Reported measurements

Experiments find that Be2SiO4 (phenacite, 298 K) has an elastic constant C15 of 3.5 GPa.